composition & method & density [g/cm³] \\
\hline
CaWO4 (I41/a, scheelite, specific gravity of mineral) & experiment & 6.1 \\